According to lab measurements, BaBi0.25Pb0.75O3 has a superconducting temperature of 11 K. According to lab measurements, BSr2Ca3Cu4O11 (B-1234, highest reported, nominal oxygen content) has a superconducting temperature of 110 K. In the laboratory, Ti0.65Nb0.25Mo0.10 (annealed 1100 C, quenched, cold drawn 99.9%; nominal composition) shows a superconducting temperature of 6.8 K. In the laboratory, Nb0.40Ti0.30Zr0.30 (bcc) shows a superconducting temperature of 9.5 K. According to lab measurements, Nb3Sb (Pm-3n, A15) has a superconducting temperature of 0.2 K. In the laboratory, YBa2Cu3O6.71 (ceramic, orthorhombic, broad, 10-90% transition width 20 K) shows a superconducting temperature of 83 K. In the laboratory, YBa2Cu3O7 (ceramic, oxygen deficiency x approximately 0.0) shows a superconducting temperature of 91 K. According to lab measurements, In (zero magnetic field, EPT-76 scale) has a superconducting temperature of 3.4145 K. According to lab measurements, Gd1.2Mo6S8 (rhombohedral) has a superconducting temperature of 1.4 K. According to lab measurements, HgBa2Ca2Cu3O8 (oxygen content 8+x) has a superconducting temperature of 135 K. In the laboratory, YBa2Cu2.7Ga0.3O7 (onset; nominal O7) shows a superconducting temperature of 66 K. In the laboratory, Tm1.2Mo6Se8 (Chevrel phase, rhombohedral) shows a superconducting temperature of 6.3 K. In the laboratory, Ir3Si5Y2 (oI40) shows a superconducting temperature of 2.83 K. In the laboratory, Tm1.2Mo6S8 (Chevrel) shows a superconducting temperature of 2.1 K. In the laboratory, Nb3Ge (Pm-3n, polycrystal, A15, approximate, CVD sample) shows a superconducting temperature of 21 K. According to lab measurements, Nb3Ge (Pm-3n, film, A-15, sputtered, approximate value) has a superconducting temperature of 23 K. According to lab measurements, Nb (film, 10 nm thick, 140 nm wide microbridge; transition width about 1 K) has a superconducting temperature of 5 K. According to lab measurements, Sn (β) has a superconducting temperature of 3.721 K. In the laboratory, LaOs2 (Fd-3m, C15) shows a superconducting temperature of 6.5 K. In the laboratory, Ti0.3Nb0.65Ta0.05 (cold-drawn wire) shows a superconducting temperature of 9.8 K. According to lab measurements, Zr3RhH5.5 (amorphous, made by hydriding crystalline Zr3Rh) has a superconducting temperature of 1.03 K. According to lab measurements, V3Si (film, diffusion coating on vanadium wire, optimum conditions) has a superconducting temperature of 17 K. According to lab measurements, Nb3Au has a superconducting temperature of 11.6 K. According to lab measurements, LuRh4B4 has a superconducting temperature of 11.45 K.